Measured properties

compound & method & defect level below the conduction band [eV] \\
\hline
Si (double acceptor, second (singly to doubly negative) level, for Zn) & experiment & 0.55 \\
Si (donor, 0/+, interstitial, ionization enthalpy, for Mn) & experiment & 0.46 \\